{"formula": "Fe0.942Si0.058 (3 wt% Si, grain-oriented sheet)", "source": "measured", "resistivity [μΩ cm]": 40}
{"formula": "Bi (rhombohedral, in the basal plane, 273 K)", "source": "measured", "resistivity [μΩ cm]": 99}